Take the band gap of Li₂BaGeS₄ to be approximately 3.66 eV.

MgDy₂S₄ exhibits a band gap of approximately 2.38 eV.

For Co₉S₈, the band gap is zero.

With a band gap of 1.7 eV, Eu₃S₄ is a semiconductor.